Experimental results

- Nb3Se4 (Nb3Te4 type): superconducting temperature (experimental) 2 K
- Nb3Sn (amorphous, amorphous or highly disordered): superconducting temperature (experimental) 3 K
- VN0.9: superconducting temperature (experimental) 4.8 K
- PbTe (Tl-doped with 0.5 at.% Na added): superconducting temperature (experimental) 1.6 K
- Bi (film, vapor-quenched onto substrate below 10 K): superconducting temperature (experimental) 6 K
- HgBa2CuO4 (P4/mmm, Hg-1201): superconducting temperature (experimental) 94 K
- SrTiO3 (perovskite): superconducting temperature (experimental) 0.55 K
- YBa2Cu3O6.5 (underdoped, zero field): superconducting temperature (experimental) 46 K
- FeSe (undoped, approximate): superconducting temperature (experimental) 9 K
- V (Im-3m, bcc): superconducting temperature (experimental) 5.43 K
- Bi2CaSr2Cu2O8 (Ccc2, approximate maximum value): superconducting temperature (experimental) 92 K
- YBa2Cu3O6.8 (orthorhombic, twinned, oxygen deficiency 0.2): superconducting temperature (experimental) 86 K